Values from experiment

[lab-measured] ThB6 (cubic hexaboride, Richardson work function, hot cathode surface): work function = 2.92 eV
[lab-measured] Sr (polycrystal): work function = 2.74 eV